Values from experiment

compound, source, unit cell
"MgTiO3 (R-3, powder, geikielite, 1573 K)", measured, "a = 5.123 Å, c = 14.136 Å"
"BiMnO3 (perovskite, triclinic perovskite pseudocell, 300 K)", measured, b = 3.989 Å
CdLa2O2Se2 (tetragonal), measured, c = 18.634 Å
"CdTe (F-43m, zincblende)", measured, a = 6.471 Å
Ti (hcp), measured, c = 4.69 Å
"Pb0.5NbO3 (P4/mbm, tetragonal tungsten bronze, 843 K)", measured, "a = 12.46 Å, c = 3.907 Å"
Na2Mg3Fe2Si8O22(OH)2 (magnesioriebeckite), measured, "a = 9.76 Å, b = 17.97 Å, c = 5.31 Å"
"Rh0.644Ru0.356 (α, annealed at 1400 °C, coexisting with ε phase)", measured, a = 3.806 Å
Pb3Rb2(P2O7)2 (orthorhombic), measured, "a = 17.918 Å, b = 9.394 Å, c = 8.766 Å"
"YMn2Ge2 (I4/mmm, powder, ThCr2Si2 type, 293 K)", measured, "a = 3.984 Å, c = 10.85 Å"
"Mn2Tb (Fd-3m, C15 Cu2Mg type)", measured, a = 7.62 Å
"ZrTe2 (P-3m1, CdI2 type)", measured, a = 3.95 Å